Measured properties

Task: give the experimental result for KMgSO4Cl(H2O)3 (at 589 nm, kainite, least principal value).
Answer: refractive index 1.494

Task: give the experimental result for Al2O3 (at THz frequencies, approximate).
Answer: refractive index 3.17

Task: give the experimental result for Si (film, at 5000 nm).
Answer: refractive index 3.7

Task: give the experimental result for LiAl(SiO3)2 (at 589 nm, spodumene, anisotropic crystal).
Answer: refractive index 1.67

Task: give the experimental result for Rb2Mg(SO4)2(H2O)6 (at 718 nm, middle principal value).
Answer: refractive index 1.4653

Task: give the experimental result for MgSO4(H2O) (C2/c, at 589 nm, kieserite, greatest principal value).
Answer: refractive index 1.584

Task: give the experimental result for Y2O3 (mean index).
Answer: refractive index 1.92

Task: give the experimental result for Zn2(AsO4)(OH)(H2O) (P21/c, at 589 nm, legrandite, greatest principal value).
Answer: refractive index 1.74

Task: give the experimental result for Pb2As2O7 (orthorhombic).
Answer: refractive index 2.03

Task: give the experimental result for Al2O3 (R-3c, at 10000 nm, corundum, absorbing region, 293 K).
Answer: refractive index 0.9

Q: What refractive index has been measured for K2SO4 (at 589 nm, arcanite)?
A: 1.4947.

Q: What refractive index has been measured for KGd(WO4)2 (at 1060 nm, from Sellmeier fit, greatest principal value)?
A: 2.05.

Task: give the experimental result for CdO (Fm-3m, NaCl type, average over various wavelengths).
Answer: refractive index 2.49

Task: give the experimental result for ZnGeP2 (tetragonal, along c, 293 K).
Answer: refractive index 3.2786

Task: give the experimental result for S (at 589 nm, sulfur (mineral), greatest principal value).
Answer: refractive index 2.2452

Q: What refractive index has been measured for NaCaSr3Y(CO3)6(H2O)3 (P1, at 589 nm, donnayite-(Y), middle principal value)?
A: 1.646.

Task: give the experimental result for AsS (at 671 nm, realgar, lithium line, least principal value).
Answer: refractive index 2.46

Q: What refractive index has been measured for Al2O3 (R-3c, at 589 nm, corundum, natural blue sapphire, Burma, along c)?
A: 1.762.

Q: What refractive index has been measured for Ge (diamond, 298 K)?
A: 4.

Q: What refractive index has been measured for BaCl2 (Pnma, at 589 nm, orthorhombic C23, middle principal value)?
A: 1.736.

Task: give the experimental result for Al2O3 (at 800 nm, sapphire, Ti-doped).
Answer: refractive index 1.76

Q: What refractive index has been measured for CsBr (at 365 nm, 300 K)?
A: 1.7512.

Task: give the experimental result for K2Fe(SO4)2(H2O)4 (at 589 nm, greatest principal value).
Answer: refractive index 1.509

Q: What refractive index has been measured for BaBe2Si2O7 (Pna21, at 589 nm, barylite, greatest principal value)?
A: 1.7.

Q: What refractive index has been measured for Sb2O3 (at 589 nm, valentinite, along a)?
A: 2.35.

Q: What refractive index has been measured for BaFeSi4O10 (P4/ncc, at 589 nm, gillespite, synthetic, in the basal plane)?
A: 1.62.

Q: What refractive index has been measured for (Co(NH3)4(NO2)2)3Co(NO2)6 (trans isomer cation, least principal value)?
A: 1.708.

Q: What refractive index has been measured for PbMn3Al4(CO3)4(SO4)O5(H2O)5 (at 589 nm, nasledovite, average index)?
A: 1.591.

Q: What refractive index has been measured for Ca(OH)2 (P-3m1, at 589 nm, portlandite, along c)?
A: 1.547.

Q: What refractive index has been measured for Be3Al2Si6O18 (at 589 nm, beryl, red beryl (bixbite) variety, approximate, in the basal plane)?
A: 1.594.

Q: What refractive index has been measured for NaClO4 (at 589 nm, orthorhombic, middle principal value)?
A: 1.4617.

Task: give the experimental result for Al2SiO5 (at 589 nm, sillimanite, greatest principal value).
Answer: refractive index 1.679